In the laboratory, ZrN (fcc) shows a unit cell of a = 4.57 Å.
In the laboratory, LuH3 (fcc, high-pressure phase, extrapolated to ambient pressure) shows a unit cell of a = 5.12 Å.
In the laboratory, Ca5(PO4)3Cl (chlorapatite, monoclinic, pseudohexagonal cell, flux-grown) shows a unit cell of a = 9.64 Å, c = 6.73 Å.
According to lab measurements, MnO2 (nsutite, γ) has a unit cell of a = 4.43 Å, b = 9.36 Å, c = 2.85 Å.
In the laboratory, BAsO4 (H0_7) shows a unit cell of a = 4.468 Å, c = 6.81 Å.
According to lab measurements, K0.89Al2.94Si3.07O10(OH)2 (powder, 1M mica, synthetic, from 060 spacing, partially ordered, 293 K) has a unit cell of b = 8.976 Å.
According to lab measurements, NbN (fcc) has a unit cell of a = 4.37 Å.
According to lab measurements, YBa2(Cu0.94Ni0.06)3O7 (orthorhombic, oxygen content nominal, d about 0) has a unit cell of a = 3.831 Å, b = 3.883 Å, c = 11.645 Å.